Bandgap
- Lu2O3: 5.5 eV
- LiLu(MoO4)2: 3.58 eV